Reported measurements

## ZnSe ((110) face, Ge grown epitaxially on ZnSe, with Ge, Ge's edge is higher)
Experimental results
size of the valence band offset: 1.53 eV

## InSb (with GaSb)
Experimental results
size of the valence band offset: 0.1 eV